Values from experiment

compound & method & band gap [eV] \\
\hline
FeSb2 (from temperature dependence of quadrupole splitting, 6.4-540 K, Mössbauer quadrupole splitting) & experiment & 0.033 \\
SnSe (approximate value) & experiment & 1.0 \\
CsAgTeS3 (β-KAgTeS3 type) & experiment & 2.4 \\
Si3N4 (amorphous, film, LPCVD at 700-800 C, 4-8 mol% H) & experiment & 5.0 \\